Reported measurements

- Cu2ZnSnS4 (film, 3d5/2, PLD film, annealed, for Sn): core-level binding energy (experimental) 486 eV
- Cu2ZnSnS4 (film, 2p3/2, PLD film, annealed, for Cu): core-level binding energy (experimental) 933 eV
- HfO2 (film, 4f5/2, Hf4+ component, for Hf): core-level binding energy (experimental) 18.82 eV
- LiNi0.77Co0.1Mn0.1Cr0.03O2 (2p3/2, second fitted Cr3+ component, C 1s = 284.6 eV, for Cr): core-level binding energy (experimental) 576.4 eV
- TiC (2p3/2, C 1s reference 284.8 eV, for Ti): core-level binding energy (experimental) 454.6 eV
- Zr0.65Ti0.35O2 (film, 3d5/2, for Zr): core-level binding energy (experimental) 182.2 eV
- Cr (L1, for Cr): core-level binding energy (experimental) 695 eV
- Y(IO3)3 (3d5/2, for Y): core-level binding energy (experimental) 161.3 eV
- SnO (3d5/2, C 1s read at 286.4 eV, for Sn): core-level binding energy (experimental) 487.1 eV
- NiO (film, Ni 2p, component in electroplated nickel coating, for Ni): core-level binding energy (experimental) 854.6 eV
- MoO3 (1s, for O): core-level binding energy (experimental) 530.5 eV
- Au (4f7/2, calibration reference line, for Au): core-level binding energy (experimental) 83.95 eV
- CeO2 (film, 3d3/2, lowest component of multiplet, C 1s at 284.6 eV, for Ce): core-level binding energy (experimental) 900.6 eV
- BN (B 1s, for B): core-level binding energy (experimental) 190.5 eV
- RbBr (3p3/2, for Rb): core-level binding energy (experimental) 238.4 eV
- Ni (2p3/2, clean metallic surface, for Ni): core-level binding energy (experimental) 852.7 eV